Reported measurements

composition & method & unit cell \\
\hline
NbN (NbN I, hexagonal) & experiment & a = 2.96 Å, c = 11.27 Å \\